Laboratory data

- NiCl2 (CdCl2 type): melting point (experimental) 1001 °C
- Ce (δ bcc): melting point (experimental) 798 °C
- Mg2SiO4 (Pnma, forsterite): melting point (experimental) 1897 °C
- CaAl4O7 (incongruent): melting point (experimental) 1770 °C
- Al(NO3)3(H2O)9 (orthorhombic): melting point (experimental) 73.5 °C
- NaBi2Cl7: melting point (experimental) 226 °C
- NH4HS (P4/nmm, B10): melting point (experimental) 118 °C
- CdSb2Te3S (incongruent): melting point (experimental) 637 °C
- Fe2SiO4 (Pnma, fayalite): melting point (experimental) 1217 °C
- TaC: melting point (experimental) 3980 °C
- PuC: melting point (experimental) 1650 °C
- MgCl2(H2O)6 (nucleated commercial product): melting point (experimental) 120 °C
- NbF5: melting point (experimental) 79.5 °C
- Cs3AlF6 (congruent): melting point (experimental) 808 °C
- NaClO3: melting point (experimental) 248 °C
- Ba(PO3)2: melting point (experimental) 849 °C
- MoC (fcc): melting point (experimental) 2577 °C
- Sb2Se3 (stibnite structure): melting point (experimental) 612 °C
- KCdF3 (congruent): melting point (experimental) 949 °C
- KAlSi3O8 (orthoclase): melting point (experimental) 1170 °C
- AlSb (zincblende): melting point (experimental) 1050 °C
- Cs3LaF6 (congruent): melting point (experimental) 795 °C
- Cs3Sb2Cl9: melting point (experimental) 540 °C
- Bi6Pb2O11: melting point (experimental) 686 °C